Laboratory data

According to lab measurements, Ar (solid, from T^3 law, 0.2-2 K, calorimetric) has a Debye temperature of 93 K. In the laboratory, Pb shows a Debye temperature of 102 K. In the laboratory, Be (mostly from low-temperature calorimetry) shows a Debye temperature of 1440 K. According to lab measurements, V3Ga has a Debye temperature of 310 K. In the laboratory, Ti (hexagonal) shows a Debye temperature of 426 K. In the laboratory, Y3Fe5O12 (Ia-3d, garnet, cubic, Hill average of single-crystal constants, elastic, 293 K) shows a Debye temperature of 567 K.